ZnSe (point group Td) was studied experimentally, and its exciton binding energy equals 21 meV.

ZnP2 (β, monoclinic, Rydberg from n = 2-9 lines, E perpendicular to c) was studied experimentally, and its exciton binding energy equals 46.2 meV.

As measured, GaSe is found to have an exciton binding energy of 20 meV.

As measured, CuCl (Z3 exciton, at or below 4.2 K) is found to have an exciton binding energy of 190 meV.

As measured, ZnAl2Se4 (A exciton, E||c, from n=1 and n=2 lines, 10 K) is found to have an exciton binding energy of 101 meV.

As measured, InAs (F-43m, zincblende) is found to have an exciton binding energy of 1.5 meV.

ZnO (P63mc, wurtzite, approximate value) was studied experimentally, and its exciton binding energy equals 60 meV.

Cu2O (yellow exciton series) was studied experimentally, and its exciton binding energy equals 150 meV.

As measured, ZnO (micrometre tower structures, Arrhenius fit, approximate) is found to have an exciton binding energy of 57 meV.

GaP (free exciton) was studied experimentally, and its exciton binding energy equals 18 meV.

InSb (approximate, Wannier exciton) was studied experimentally, and its exciton binding energy equals 0.6 meV.

As measured, CdS is found to have an exciton binding energy of 28 meV.